As measured, Ni23.75Co23.75Fe23.75Cr23.75Pd5 (fcc, 3rd-order Birch-Murnaghan fit) is found to have a bulk modulus of 186 GPa.
As measured, Ta is found to have a bulk modulus of 194 GPa.
As measured, KCl is found to have a bulk modulus of 18.4 GPa.
As measured, KCl (isothermal, 800 K) is found to have a bulk modulus of 11.5 GPa.
Fe3C (nonmagnetic high-pressure state, extrapolated to zero pressure, KBr pressure scale, 300 K) was studied experimentally, and its bulk modulus equals 311.1 GPa.
As measured, Cu is found to have a bulk modulus of 131 GPa.
As measured, Ag (isothermal, 298 K) is found to have a bulk modulus of 110.73 GPa.
As measured, MgF2 (P42/mnm, rutile type) is found to have a bulk modulus of 101 GPa.